By experiment, one obtains for SiO1.1 (amorphous, film, vacuum-deposited by electron beam evaporation, for Si-O) a bond length of 1.62 Å. Measurements on (NH4)2SO3(H2O) (P21/c, for S-O) yield a bond length of 1.517 Å. By experiment, one obtains for Li3Bi (Fm-3m, DO3, for Li-Li) a bond length of 2.91 Å. Measurements on S (S20, for S-S) yield a bond length of 2.047 Å. Measurements on Y3Fe5O12 (Ia-3d, garnet, octahedral site, for Fe-O) yield a bond length of 2.019 Å. By experiment, one obtains for BaSn2S3 (Sn1 site, shortest of three bonds, for Sn-S) a bond length of 2.56 Å. By experiment, one obtains for InOCl (Pmmn, FeOCl type, for In-Cl) a bond length of 2.51 Å. Measurements on (Mn0.37Fe0.63)2O3 (Ia-3, cubic bixbyite, mixed Mn/Fe 24(d) site, shortest of three distances, for Mn-O, 298 K) yield a bond length of 1.93 Å.